Task: give the experimental result for CdTe (300 K).
Answer: spin-orbit splitting of the valence band 950 meV

Q: What spin-orbit splitting of the valence band has been measured for AlN (P63mc, wurtzite)?
A: 20 meV.

Q: What spin-orbit splitting of the valence band has been measured for SiC (3C)?
A: 10 meV.

Q: What spin-orbit splitting of the valence band has been measured for GaN (P63mc, wurtzite, recommended from experiments)?
A: 17 meV.

Task: give the experimental result for CuCl (approximate; inverted order, Γ7 above Γ8).
Answer: spin-orbit splitting of the valence band 60 meV

Q: What spin-orbit splitting of the valence band has been measured for AlN (P63mc, wurtzite)?
A: 15 meV.